Values from experiment

According to lab measurements, InAs (F-43m, at 413.3 nm, zincblende) has an extinction coefficient of 2.
In the laboratory, Nb2O5 (film, at 500 nm) shows an extinction coefficient of 0.0023.
According to lab measurements, Au (at 1000 nm) has an extinction coefficient of 6.8.
In the laboratory, Au (at 9920 nm, 298 K) shows an extinction coefficient of 55.
In the laboratory, Ir (at 193.7 nm) shows an extinction coefficient of 1.6.
According to lab measurements, TiO2 (I41/amd, at 266 nm, anatase, bulk, in the basal plane, 298 K) has an extinction coefficient of 1.6.
According to lab measurements, Ag (at 589 nm, bulk sample, 298 K) has an extinction coefficient of 3.9.
In the laboratory, Ti (at 1000 nm) shows an extinction coefficient of 3.4.